Measured properties

[measured] Fe2SiO4 (298 K): formation enthalpy = -1479.9 kJ/mol
[measured] S (β, monoclinic, relative to α (rhombic) sulfur): formation enthalpy = 0.33 kJ/mol
[measured] CuBr (cubic, 298 K): formation enthalpy = -104.6 kJ/mol
[measured] CrCl3 (298 K): formation enthalpy = -563.2 kJ/mol